Experimental results

| formula | Young's modulus [GPa], experimental |
|---|---|
| Al2O3 | 410 |
| Rh (1173 K) | 282 |
| Au (film, polycrystalline, little texture, on Si substrate, 298 K) | 74 |
| Si3N4 (ceramic, bearing-grade ceramic, sample B, bulk density 3.203 g/cm3) | 310 |
| Al2O3 (polycrystal average from single-crystal values, 298 K) | 403 |
| C (graphene, trilayer graphene, in the basal plane) | 980 |
| SiC (ceramic, indicative value) | 450 |
| SiC (β, whisker) | 580 |
| Al2O3 (ceramic, density 3.9 g/cm3) | 395 |
| Nb2Be17 (hexagonal, 1644 K) | 172 |
| Al (polycrystal, Hill average of single-crystal elastic constants, 293.2 K) | 70 |
| VN (film) | 337 |